Laboratory data

As measured, NbN (Fm-3m, B1 (NaCl)) is found to have a density of 8.43 g/cm³.
LiF (Fm-3m, NaCl structure, 1023 K) was studied experimentally, and its density equals 2.4 g/cm³.
As measured, FeAsS (P21/c, arsenopyrite, X-ray density) is found to have a density of 6.18 g/cm³.
As measured, Mg3Al2Si3O12 (Ia-3d, pyrope garnet) is found to have a density of 3.58 g/cm³.